Experimental results

Measurements on TiO2 (film, 2p, oxide layer on heat-treated Ti film on BN, for Ti) yield a core-level binding energy of 458.9 eV. By experiment, one obtains for BaF2 (5p, relative to vacuum, charging corrected, for Ba) a core-level binding energy of 19.3 eV. By experiment, one obtains for La1.85Sr0.15CuO4 (2p3/2 main line (3d10 ligand-hole final state), for Cu) a core-level binding energy of 933 eV. Measurements on CuO (powder, O 1s, for O, 300 K) yield a core-level binding energy of 529.7 eV.